Reported measurements

| formula | melting point [°C], lab-measured |
|---|---|
| SrSiO3 | 1580 |
| Cd(ClO4)2(H2O)6 (congruent melting of the hydrate) | 129 |
| TiAl (γ) | 1460 |
| Si3Cl8 | -67 |
| Hg3S2I2 (syntectic, melts into two immiscible liquids) | 385 |
| Pt0.807Ru0.193 (solidus temperature) | 1820 |
| Yb (Fm-3m, fcc) | 819 |
| Ba4Si3Se9Br2 (hexagonal, congruent) | 778 |